Reported measurements

## CdS
Measured results
cohesive energy: 538 kJ/mol